For Na2ZnSnS4, Eg = 3.1 eV. Zn2In2S5 and gallium(III) sulfide (Ga2S3) have bandgaps of 2.62 and 2.84 eV, respectively. CrTa3S6 is a metal, with no bandgap.